{"formula": "Zn (calorimetric, 0 K)", "source": "lab-measured", "Debye temperature [K]": 316}
{"formula": "In (at T about half the Debye temperature, calorimetric)", "source": "lab-measured", "Debye temperature [K]": 140}
{"formula": "Ti (from data near room temperature, calorimetric)", "source": "lab-measured", "Debye temperature [K]": 360}
{"formula": "Mo (low temperature limit)", "source": "lab-measured", "Debye temperature [K]": 450}